Reported measurements

- BeSO4(H2O)2 (298 K): heat capacity (measured) 153 J/(mol K)
- Na2SO3 (298 K): heat capacity (measured) 120 J/(mol K)
- Sc (P63/mmc, α, 298 K): heat capacity (measured) 26 J/(mol K)
- BN (P63mc, w-BN, wurtzite, 298.15 K): heat capacity (measured) 16 J/(mol K)
- ZrBr3 (298 K): heat capacity (measured) 100 J/(mol K)
- Mg5Al2Si3O10(OH)8 (clinochlorite, 298 K): heat capacity (measured) 517 J/(mol K)
- CrN (298 K): heat capacity (measured) 52 J/(mol K)
- MoS2 (298 K): heat capacity (measured) 64 J/(mol K)
- Ag (purest grade, 293 K): heat capacity (measured) 25 J/(mol K)
- Ag3AsS3 (proustite): heat capacity (measured) 167 J/(mol K)
- KAl3Si3O10(OH)2 (muscovite (ordered), 298 K): heat capacity (measured) 326 J/(mol K)
- SiO2 (cristobalite, 298 K): heat capacity (measured) 45 J/(mol K)